Reported measurements

Measurements on Au yield a heat of fusion of 12.94 kJ/mol.
By experiment, one obtains for Nd (cI) a heat of fusion of 7.14 kJ/mol.
Measurements on KNO3 yield a heat of fusion of 9.62 kJ/mol.
Measurements on YbCl3 yield a heat of fusion of 35.35 kJ/mol.